Measurements on GeF4 (78 K) yield a density of 3.148 g/cm³. Measurements on Fe3Al2(SiO4)3 (Ia-3d, garnet (almandine), pure synthetic) yield a density of 4.32 g/cm³. By experiment, one obtains for C (graphite, ideal X-ray density) a density of 2.266 g/cm³. By experiment, one obtains for MgWO4 (P2/c, monoclinic) a density of 6.8 g/cm³. By experiment, one obtains for TaN (ε, hexagonal) a density of 14.3 g/cm³. By experiment, one obtains for SiO2 (β-tridymite) a density of 2.22 g/cm³. By experiment, one obtains for CrN (film, industrial PVD coating) a density of 6.1 g/cm³. By experiment, one obtains for Ce (Im-3m, bcc, 1030 K) a density of 6.738 g/cm³. Measurements on CrSb yield a density of 7.11 g/cm³. Measurements on Mg1.86Fe0.14SiS4 (orthorhombic, X-ray density) yield a density of 2.505 g/cm³. Measurements on Rb4GeP4Se12 (orthorhombic, X-ray density) yield a density of 3.893 g/cm³. By experiment, one obtains for La0.8Sr0.2FeO3 (Pnma, ceramic, orthorhombic perovskite, 298 K) a density of 6.42 g/cm³. Measurements on B (β-rhombohedral, 99.5% purity, 298 K) yield a density of 2.35 g/cm³. By experiment, one obtains for Fe3(PO4)2(H2O)8 (vivianite) a density of 2.65 g/cm³. By experiment, one obtains for CdCr2S4 a density of 4.23 g/cm³. By experiment, one obtains for Pa (bct) a density of 15.37 g/cm³.